Reported measurements

Task: give the experimental result for Eu0.8Tm2.2Fe4.5Ga0.5O12 (film, garnet, epitaxial film, 298 K).
Answer: saturation magnetisation 0.0708 T